Laboratory data

formula & method & magnetic order \\
\hline
Fe3Ge (fcc, annealed at about 900 K) & experiment & ferromagnetic \\
GdFe2 (Fd-3m, MgCu2 type) & experiment & ferrimagnetic \\
TmMnO3 (P63cm, hexagonal, Mn spins) & experiment & antiferromagnetic \\
Bi0.6Pb0.4Fe0.35Cr0.25Ti0.4O3 (rhombohedral perovskite) & experiment & ferrimagnetic \\